Experimental results

| composition | unit cell, measured |
|---|---|
| RbFeP2O7 (NaFeP2O7 (I) type) | a = 7.5 Å, b = 9.97 Å, c = 8.28 Å |
| Mn3Co (hexagonal, annealed) | a = 2.41 Å, c = 4.45 Å |
| TiO2 (P42/mnm, powder, rutile, 295 K) | a = 4.6 Å, c = 2.96 Å |
| CaTiO3 (orthorhombic perovskite) | a = 5.38 Å, b = 7.64 Å, c = 5.44 Å |
| TaS2 (P-3m1, 1T) | c = 5.85 Å |
| SiAl5O2N5 (12H) | a = 3.03 Å, c = 32.73 Å |
| Rh2Mn5Bi4 (face-centred cubic) | a = 12.31 Å |
| YbRh2Si2 (I4/mmm, ThCr2Si2 type) | a = 4 Å |
| TiTaO4 (P42/mnm, rutile type) | a = 4.69 Å, c = 3.07 Å |
| CuClSe2 (monoclinic) | a = 7.74 Å, b = 4.67 Å, c = 30.89 Å |
| DyNi4In (F-43m, MgCu4Sn type) | a = 7.01 Å |
| Rh3Sc (Pm-3m, ordered Cu3Au type) | a = 3.9 Å |